{"formula": "CuCl (at 632.8 nm)", "source": "experimental", "refractive index": 1.9613}
{"formula": "NaF (at 9800 nm, 298 K)", "source": "experimental", "refractive index": 1.241}